Experimental results

composition & method & unit cell \\
\hline
H6K3Al5(PO4)8(H2O)18 (taranakite) & experiment & a = 8.718 Å, c = 95.1 Å \\
Nd2Se3 (I-43d, Th3P4-defect structure) & experiment & a = 8.859 Å \\
Ag2Se (orthorhombic, 423 K) & experiment & a = 4.354 Å, b = 7.068 Å, c = 7.869 Å \\
Hf0.969Zr0.031 (high-temperature phase, not the room-temperature hexagonal form, 2323 K) & experiment & a = 3.616 Å \\
C11.1CdCl2 (stage 1 graphite intercalation compound, c-axis identity period (layer repeat)) & experiment & c = 9.51 Å \\
CaHg (Pm-3m, CsCl type) & experiment & a = 3.758 Å \\
NH4Br (powder, solid) & experiment & a = 4.06 Å \\
PbSm3C (Pm-3m, cubic antiperovskite) & experiment & a = 4.988 Å \\
HfP2O7 (Pa-3, K6_1 type) & experiment & a = 8.2 Å \\
Yb3Pd2Sn2 (powder) & experiment & a = 5.826 Å, b = 16.839 Å, c = 13.873 Å \\
Ce0.83Ca0.17O1.83 (Fm-3m, powder, fluorite) & experiment & a = 5.42 Å \\
Mg2SiO4 (olivine) & experiment & a = 4.754 Å, b = 10.197 Å, c = 5.986 Å \\
NaNH2BH3 (orthorhombic) & experiment & a = 7.469 Å \\
Li0.34(H3O)0.66Ti2(B(PO4)4)(H2O) (tetragonal) & experiment & a = 6.318 Å, c = 16.441 Å \\
KBr (Fm-3m, sodium chloride structure, 298 K) & experiment & a = 6.59 Å \\
InPrS3 (orthorhombic) & experiment & a = 11.79 Å, c = 3.93 Å \\
Sr8Ge2Bi8Se24 (orthorhombic) & experiment & a = 12.804 Å, b = 29.016 Å, c = 12.819 Å \\
InFeZn6O9 (P63/mmc, (1,6)-type) & experiment & a = 3.283 Å, c = 43.36 Å \\
YbTm2S4 (orthorhombic Yb3S4 type) & experiment & a = 12.85 Å, b = 13 Å, c = 3.86 Å \\
NaNbO3 (orthorhombic, 298 K) & experiment & a = 5.512 Å, b = 5.577 Å \\
KAlSi3O8 (maximum microcline, 298 K) & experiment & a = 8.56 Å, b = 12.96 Å, c = 7.22 Å \\
SrCO3 (orthorhombic) & experiment & a = 8.414 Å, b = 6.029 Å, c = 5.107 Å \\
Ca2ZnGe1.25Si0.75O7 (P21/n setting) & experiment & a = 9.112 Å, b = 7.9 Å, c = 9.38 Å \\
Ga2O3 (β) & experiment & b = 3.06 Å \\